composition, source, Curie temperature [K]
"Nd2Mo2O7 (Fd-3m, pyrochlore)", lab-measured, 97
Gd0.8Au0.2 (amorphous), lab-measured, 150
Pr0.5Sr0.4Ba0.1MnO3, lab-measured, 250
Ni0.974Cr0.026, lab-measured, 518